Experimental results

ZnO (film, 5e+20 carriers per cm³, heavily F-doped, 0.5%, Hall) | experimental | electron mobility 31.2 cm²/(V s)
InP (low-field, 500 K) | experimental | electron mobility 3000 cm²/(V s)
Si (1e+17 carriers per cm³, 300 K) | experimental | electron mobility 800 cm²/(V s)
C (monolayer, graphene, in the basal plane) | experimental | electron mobility 15000 cm²/(V s)
GaAs (film, 8e+14 carriers per cm³, n-type, epitaxial layer, neutron transmutation doped, annealed 600 C, Hall, 300 K) | experimental | electron mobility 7770 cm²/(V s)
Pb0.99Gd0.01Te (n-type, at low temperature, Hall) | experimental | electron mobility 4000000 cm²/(V s)
GaAs (film, 1.6e+18 carriers per cm³, n-type, S-doped, hydrogen plasma passivated, Hall, 300 K) | experimental | electron mobility 1550 cm²/(V s)
MgO | experimental | electron mobility 10 cm²/(V s)